composition & method & ordered moment [μB] \\
\hline
YFe10V2 (I4/mmm, ThMn12 type, 8i site, for Fe, 298 K) & experiment & 1.5 \\
Ca2Fe2O5 (Pnma, for Fe, 4.2 K) & experiment & 4.5 \\
Er3Cu4Si4 (powder, Gd3Cu4Ge4 type, Er(2d) site, for Er, along c, 10 K) & experiment & 8.6 \\
UPt3 (tiny-moment antiferromagnetic order, extrapolated to 0 K, for U) & experiment & 0.02 \\
MnF2 (P42/mnm, rutile, extrapolated to 0 K, for Mn) & experiment & 5 \\
Ca2CuO2Cl2 (tetragonal, well below Neel temperature, for Cu) & experiment & 0.25 \\
Er3Cu4Si4 (Immm, powder, Gd3Cu4Ge4 type, Er 2d site, for Er, 0.34 K) & experiment & 8.7 \\
Nd0.45Y0.55MnO3 (c component amplitude of incommensurate cycloid, for Mn, along c, 2 K) & experiment & 2.1 \\
ZnFe2O4 (Fd-3m, for Fe, 4.2 K) & experiment & 4 \\
FePd3 (Pm-3m, Cu3Au type, ordered state, for Fe) & experiment & 2.7 \\
KCuF3 (polytype a, for Cu) & experiment & 0.48 \\
La2CuO4 (orthorhombic, low temperature, for Cu) & experiment & 0.43 \\
USb (Fm-3m, NaCl structure, for U, along [001]) & experiment & 2.8 \\
HoRh4B4 (polycrystal, for Ho) & experiment & 8.7 \\
MnSb (antiparallel to Mn moment, ferromagnetic state, for Sb) & experiment & 0.3 \\
HoFe3(BO3)4 (for Ho) & experiment & 5.1 \\